Values from experiment

- SiC (P63mc, 4H, 300 K): breakdown field (measured) 3.5 MV/cm
- ZrO2 (film, single-layer film on SiC, soft breakdown): breakdown field (measured) 3.76 MV/cm
- SiO (film): breakdown field (measured) 0.4 MV/cm
- Pb0.79Ba0.11La0.1(Zr0.9Ti0.1)O3 (film, 1.5 um thick, sol-gel on LNO/Si): breakdown field (measured) 2.3 MV/cm
- Si3N4 (amorphous, film, PECVD film, hydrogen-containing): breakdown field (measured) 4 MV/cm
- BN (ceramic, hexagonal, hot isostatically pressed, porosity up to 2%): breakdown field (measured) 0.35 MV/cm
- SiO2 (amorphous, film, approximate, dielectric breakdown, film on SiC): breakdown field (measured) 10 MV/cm
- Al2O3 (ceramic, 99% alumina substrate): breakdown field (measured) 0.12 MV/cm